Measured properties

Ga0.5In0.5P (1e+18 carriers per cm³, p-type, Zn-doped, 300 K) | experimental | hole mobility 40 cm²/(V s)
Ba7.81Eu0.05Ga15.75Sn30.39 (I-43m, 7.2e+19 carriers per cm³, type-VIII clathrate, p-type, Ga flux, Hall, 300 K) | experimental | hole mobility 8.05 cm²/(V s)
GaAs (F-43m, zinc blende, 300 K) | experimental | hole mobility 435 cm²/(V s)
GaAs (F-43m, zincblende, intrinsic or unintentionally doped, 300 K) | experimental | hole mobility 400 cm²/(V s)
Ge (approximate, prefactor of T^-3/2 law at 300 K, drift, 300 K) | experimental | hole mobility 1800 cm²/(V s)
Mg2Pb (heavy holes, 4.2 K) | experimental | hole mobility 14000 cm²/(V s)
Si (rounded to two digits, 298 K) | experimental | hole mobility 500 cm²/(V s)
Se (amorphous, drift) | experimental | hole mobility 0.16 cm²/(V s)
GeSe (Pnma, orthorhombic) | experimental | hole mobility 70 cm²/(V s)
CeFe4Sb12 (Im-3, polycrystal, 5.5e+21 carriers per cm³, filled skutterudite, p-type, 98% dense, Hall, 298 K) | experimental | hole mobility 1.5 cm²/(V s)
CoSb3 (1.6e+19 carriers per cm³, skutterudite, p-type, doped with 0.1 at.% Sn, 298 K) | experimental | hole mobility 590 cm²/(V s)
Cu25.45In8.51Ga15.43Se50.61 (I-42d, film, 4.9e+16 carriers per cm³, chalcopyrite, p-type polycrystalline film, annealed under Se vapor) | experimental | hole mobility 38.2 cm²/(V s)
Si (approximate value) | experimental | hole mobility 500 cm²/(V s)
CdS (highest value obtained, drift, 300 K) | experimental | hole mobility 50 cm²/(V s)
CuInSe2 (I-42d, 1e+18 carriers per cm³, chalcopyrite, p-type, annealed under maximum S or Se pressure, 298 K) | experimental | hole mobility 10 cm²/(V s)
IrSb3 (1.8e+19 carriers per cm³, 298 K) | experimental | hole mobility 1200 cm²/(V s)